| formula | longitudinal speed of sound [km/s], experimental |
|---|---|
| SiO2 (amorphous, isotropic glass) | 5.95 |
| CdS (hexagonal, along c, 293 K) | 4.27 |
| Na | 3.305 |
| Ce (zero pressure) | 2.4 |
| MgAl2O4 (Fd-3m, spinel, along [110]) | 10.22 |
| SrTiO3 (cubic, along [110], 298 K) | 8.098 |
| CdTe (F-43m, zincblende) | 3.35 |
| Na2CoGeO4 (along b) | 5.26 |
| NaF (along [110]) | 5.61 |
| SrF2 (Fm-3m, fluorite, Hill average of single-crystal constants, 300 K) | 5.208 |
| SrF2 (Hill average of single-crystal elastic constants, 300 K) | 5.208 |
| Zn | 4.07 |
| TiBe12 | 11.4 |
| Ca3Al2(SiO4)3 (Ia-3d, grossular garnet, isotropic average from elastic moduli, 600 K) | 9.18 |
| TlCl (Pm-3m, CsCl type, Hill average from single-crystal constants, 298 K) | 2.271 |
| (Mg0.91Fe0.081)2SiO4 (olivine, Hill average of single-crystal constants, 298 K) | 8.382 |
| LiTaO3 (298 K) | 5.82 |
| KH2PO4 | 5.5 |
| Mg65Cu25Gd10 (amorphous) | 4.319 |
| Li0.5Fe2.5O4 (inverse spinel, 298 K) | 7.98 |
| PbS (galena, along [110], 298 K) | 3.56 |
| CaMg(CO3)2 (dolomite, isotropic polycrystal average) | 7.34 |
| Re | 5.3 |
| SiC (ceramic, sintered, 3.16 g/cm3) | 11.94 |
| SiO2 (stishovite, isotropic average from elastic moduli, 298 K) | 11.7 |
| C (Fd-3m, diamond, 293 K) | 18 |
| Fe2SiO4 (298 K) | 6.84 |
| Be | 13.2 |
| HIO3 (α, along [010]) | 2.89 |
| TeO2 (tetragonal 422, along [001]) | 4.2 |
| Hg2Cl2 (along [100]) | 1.62 |
| AgI (F-43m, polycrystal, B3) | 2.28 |